Reported measurements

formula & method & unit cell \\
\hline
Ca2(IO3)2CrO4 (dietzeite) & experiment & a = 10.16 Å, b = 7.3 Å, c = 14.03 Å \\
Ta3Ni2AlC (Fd-3m, η-carbide type) & experiment & a = 11.49 Å \\
Tl2Sn2S5 & experiment & a = 11.115 Å, b = 7.723 Å, c = 11.492 Å \\
Ti (Im-3m, β, 1411 K) & experiment & a = 3.321 Å \\
HfS2 (octahedral) & experiment & a = 3.635 Å, c = 5.837 Å \\
Nb3Ge0.9Te6 (orthorhombic, Ge content approximate (x about 0.9)) & experiment & b = 13.915 Å \\
NiMn (P4/mmm, L1_0) & experiment & a = 3.74 Å, c = 3.52 Å \\
CaAl2Si3O10(H2O)3 (scolecite) & experiment & a = 18.51 Å, b = 18.98 Å, c = 6.53 Å \\
Rb3V2Br9 (P63/mmc, powder, Cs3Cr2Cl9 type) & experiment & a = 7.361 Å, c = 18.53 Å \\
CdSnAs2 (I-42d, chalcopyrite) & experiment & a = 6.093 Å \\
GaP (cubic, 77 K) & experiment & a = 5.447 Å \\
Na4Al3Si9O24Cl (marialite, 298 K) & experiment & a = 12.064 Å, c = 7.514 Å \\